Experimental results

Task: give the experimental result for Al2O3 (ceramic, 99.5% pure alumina).
Answer: static permittivity 10

Task: give the experimental result for ZnSe (F-43m, zincblende, low frequency).
Answer: static permittivity 8.33

Task: give the experimental result for CaF2 (Fm-3m, fluorite, at radio frequencies).
Answer: static permittivity 6.61

Q: What static permittivity has been measured for CaCO3 (component eps22, at 94 GHz, 298 K)?
A: 8.69.

Q: What static permittivity has been measured for KB5O8(H2O)4 (orthorhombic, eps33, constant strain, along Z)?
A: 4.5.

Task: give the experimental result for KNbO3 (orthorhombic perovskite, clamped, along b, 295 K).
Answer: static permittivity 780

Task: give the experimental result for LiNbO3 (clamped, congruent, 2 mol% ZrO2, along a, 298 K).
Answer: static permittivity 51

Q: What static permittivity has been measured for Ba3ZnNb2O9 (ceramic, microwave frequency, sintered 1350 C/4 h)?
A: 40.